## (NH4)H2PO4 (I-42d, H2_2 (KH2PO4 type))
Measured results
unit cell: a = 7.51 Å, c = 7.53 Å

## (NH4)3H2P3O10(H2O)2
Measured results
unit cell: a = 7.59 Å, b = 10.9 Å, c = 8.78 Å

## Pd2Zn (orthorhombic)
Measured results
unit cell: a = 5.35 Å, b = 7.65 Å, c = 4.14 Å

## Ag2CdSnS4 (orthorhombic)
Measured results
unit cell: b = 7.038 Å

## NaAlSiO4 (polycrystal, calcium ferrite type, quenched to ambient pressure, 298 K)
Measured results
unit cell: a = 10.137 Å

## Tl0.5Pb0.5Sr2Ca2Cu3O9 (Tl-1223, nominal; listed as Tl0.58Pb0.38Sr1.9Ca2.1Cu3O9)
Measured results
unit cell: a = 3.814 Å, c = 15.267 Å

## BaBe2Si2O7 (barylite)
Measured results
unit cell: a = 9.8 Å, b = 11.65 Å, c = 4.63 Å

## KNH2 (P4/nmm, tetragonal)
Measured results
unit cell: a = 4.282 Å, c = 6.182 Å

## CsPr2Ti2TaO10 (P4/mmm, Dion-Jacobson)
Measured results
unit cell: a = 3.838 Å, c = 15.302 Å

## Al0.65Li0.33MnO2(OH)2 (R-3m, lithiophorite, rhombohedral)
Measured results
unit cell: a = 2.925 Å, c = 28.169 Å

## Cu7SiS5I (F-43m)
Measured results
unit cell: a = 9.952 Å

## Np (orthorhombic, 293 K)
Measured results
unit cell: a = 4.723 Å, b = 4.887 Å, c = 6.663 Å